Measured properties

formula, source, size of the valence band offset [eV]
"CdS (film, chemical bath SnS on chemical bath CdS, with SnS, SnS's edge is higher)", measured, 1.59
"Ga2O3 (gamma-Al2O3 by PLD, with Al2O3, Ga2O3's edge is higher)", measured, 0.5